Reported measurements

Q: What melting point has been measured for ZrC?
A: 3510 °C.

Q: What melting point has been measured for In2SnS4 (incongruent)?
A: 810 °C.

Q: What melting point has been measured for CaTiSiO5 (titanite)?
A: 1382 °C.

Q: What melting point has been measured for Co3Si (incongruent (peritectic))?
A: 1210 °C.

Q: What melting point has been measured for Th (β, bcc)?
A: 1755 °C.

Task: give the experimental result for Gd2O3.
Answer: melting point 2400 °C

Task: give the experimental result for CaB2O4 (congruent).
Answer: melting point 1154 °C

Task: give the experimental result for ZnCl2(H2O)3.
Answer: melting point 10 °C